Reported measurements

formula	unit cell (experimental)
NaAlSi2O6 (jadeite)	a = 9.5 Å, b = 8.61 Å, c = 5.24 Å
WV2O6 (P42/mnm, powder, trirutile)	a = 4.63 Å, c = 8.91 Å
V42Fe8.3Ti29Cr20.7 (Im-3m, bcc)	a = 3.04 Å
CdTe (F-43m, zinc-blende)	a = 6.49 Å
In2S3 (defect spinel)	a = 10.79 Å
K2HgFe(NO2)6	a = 10.24 Å
LaVO3 (pseudocubic doubled cell, Z = 8, 523 K)	a = 7.87 Å
Co	a = 2.51 Å, c = 4.09 Å
Ca21Fe3N17 (monoclinic)	a = 6.21 Å, b = 6.1 Å, c = 18.74 Å
ThSe2.5 (tetragonal)	a = 5.63 Å, c = 10.76 Å
Y2O2S (P-3m1, hexagonal La2O3 type)	a = 3.78 Å, c = 6.56 Å
Sr2N (R-3m, powder, anti-CdCl2 type)	a = 3.86 Å, c = 20.7 Å
NaK6MgCa2Al13Si47O120(H2O)36 (direnzoite)	a = 7.58 Å, b = 18.2 Å, c = 26.15 Å
Fe3C (cementite, 298 K)	a = 5.08 Å, b = 6.75 Å, c = 4.53 Å
Mg7Si3O12F2 (humite, 298 K)	a = 10.24 Å, b = 20.72 Å, c = 4.74 Å
RbB3H8O9	a = 7.9 Å, b = 13.95 Å, c = 9.28 Å